Laboratory data

| formula | mean surface energy [J/m²], experimental |
|---|---|
| Ni | 1.8 |
| Al (fcc) | 1.1 |
| KCl (NaCl structure, surface enthalpy) | 0.25 |
| Au (in helium, 1303 K) | 1.4 |
| Nb (Im-3m, bcc) | 2.9 |
| Ca(OH)2 | 1.2 |
| Cu (at high temperature, in vacuum or inert gas) | 1.7 |
| Au (Fm-3m, fcc) | 1.4 |
| Pt (high temperature, near melting point) | 1.9 |
| ZrO2 (1173 K) | 1 |
| Pt (at the melting point) | 2.3 |
| Cu (polycrystal) | 1.7 |
| Cu (Fm-3m, fcc, 1173 to 1343 K) | 1.6 |
| Au (solid-vapour surface energy) | 1.4 |
| W (generally measured just below melting point) | 2.9 |
| Co (1678 K) | 2.3 |